Values from experiment

According to lab measurements, Te (in the basal plane, 300 K) has a linear thermal expansion coefficient of 29.3 10⁻⁶/K.
In the laboratory, U (α, orthorhombic, along c, 298 to 398 K) shows a linear thermal expansion coefficient of 23.2 10⁻⁶/K.
In the laboratory, Ti (polycrystal, hcp, 100 K) shows a linear thermal expansion coefficient of 5.2 10⁻⁶/K.
According to lab measurements, TiN has a linear thermal expansion coefficient of 8.3 10⁻⁶/K.
According to lab measurements, Al2O3 (ceramic, 99.6% alumina substrate) has a linear thermal expansion coefficient of 7.1 10⁻⁶/K.
In the laboratory, Ir (290 to 373 K) shows a linear thermal expansion coefficient of 6.58 10⁻⁶/K.
In the laboratory, Al2O3 (ceramic, at least 99% pure) shows a linear thermal expansion coefficient of 6.7 10⁻⁶/K.
According to lab measurements, LaCr0.9Mg0.1O3 has a linear thermal expansion coefficient of 9.5 10⁻⁶/K.